Experimental results

When Ca9PbCl2(PO4)6 (H5_7 type) is measured, the unit cell is a = 9.66 Å, c = 6.88 Å.
Researchers measured W (Im-3m, bcc, 298 K) and found that its unit cell is a = 3.165 Å.